## PbFe2(AsO4)2(OH)2 (carminite, natural mineral, minor P and S)
Experimental results
density: 5.22 g/cm³

## K11Al11Si11O44(H2O)16 (zeolite F, fully hydrated zeolite)
Experimental results
density: 2.28 g/cm³